compound, source, heat capacity [J/(mol K)]
"W (Im-3m, bcc, mean over range, 293 to 373 K)", experimental, 26.2
"Fe2O3 (R-3c, hematite, 298 K)", experimental, 104.78
Nd2(SO4)3(H2O)8 (298.15 K), experimental, 606
"SiC (sample 96.5 wt% SiC, 2.5 wt% Si, 303.15 K)", experimental, 27.4
"CaF2 (Fm-3m, fluorite, 298 K)", experimental, 66.9
Ag2CO3 (298 K), experimental, 112.3
HfCl4 (296.55 K), experimental, 120.09
Al2O3 (α), experimental, 79.04
Co (293 K), experimental, 24.4
Bi (273 K), experimental, 25.89
"Mn (I-43m, α)", experimental, 26.3
"Ge (diamond, 298 K)", experimental, 22.4